Experimental results

formula	Schottky barrier for electrons (experimental) [eV]
GaAs (after RTA, ideality factor 1.14, with TiSi1.4)	0.8